Laboratory data

compound & method & Seebeck coefficient [μV/K] \\
\hline
HfC & experiment & -11.7 \\
Pd (273 K) & experiment & -9.6 \\
V (older Pb reference scale, 150 K) & experiment & 1.52 \\
Be (423 K) & experiment & 0.4 \\
W (2400 K) & experiment & 8.39 \\
NiS (P63/mmc, B8 (NiAs type), n-type, metallic phase, quenched from above 620 K, in the basal plane) & experiment & -3 \\
HgSe (4e+17 carriers per cm³, n-type) & experiment & -100 \\
Ag (Fm-3m, fcc, 273 K) & experiment & 1.3 \\
NbC0.808 & experiment & -3.4 \\
Rh (473 K) & experiment & 0.8 \\
Au (older Pb reference scale, 300 K) & experiment & 1.89 \\
ScSi1.66 & experiment & -6.4 \\
Rb (273 K) & experiment & -9.4 \\
Cd3(As0.8P0.2)2 (1.6e+18 carriers per cm³, n-type, zero magnetic field, 300 K) & experiment & -70.7 \\
Cr (173 K) & experiment & 8 \\
Mn3Si & experiment & 18 \\
Sb (along c, 373 K) & experiment & 24.2 \\
CeB6 (polycrystal, hot-pressed, values corrected to or at zero porosity, 298 K) & experiment & 2.8 \\
Pd (1000 K) & experiment & -32.3 \\
LaS1.376 (cation-deficient R3-xS4 phase, metallic conduction, 773 K) & experiment & -64 \\
Ti5O (1400 K) & experiment & -7.8 \\
CdSe (film, 1e+20 carriers per cm³, n-type, approximate value) & experiment & -50 \\
Cd3(As0.8P0.2)2 (1.6e+18 carriers per cm³, n-type, zero magnetic field, 90 K) & experiment & -16.7 \\
Pb0.99965In0.00035Te0.99965I0.00035 (polycrystal, 6.6e+18 carriers per cm³, n-type, spark plasma sintered, 300 K) & experiment & -168 \\